InP (film, n-type MBE layer, ideality factor 1.1, with Au, 300 K) | lab-measured | Schottky barrier for electrons 434 meV
MoS2 (few-layer, n-type, at flatband voltage, approximate, with Sc) | lab-measured | Schottky barrier for electrons 30 meV
GaN (film, n-type, annealed at 230 C, effective barrier, with Ti) | lab-measured | Schottky barrier for electrons 407 meV